compound, source, heat capacity [cal/(mol K)]
MoSi2 (298 K), lab-measured, 15.299
MgC2 (298.15 K), lab-measured, 13.44
SrCl2(H2O)2 (277 to 366 K), lab-measured, 38.3
"Co (α, 298 K)", lab-measured, 5.926
"PbO (yellow, 298 K)", lab-measured, 10.9
"PbO (red, 298 K)", lab-measured, 11
CaMgSiO4 (298 K), lab-measured, 29.4
ZnTe, lab-measured, 11.9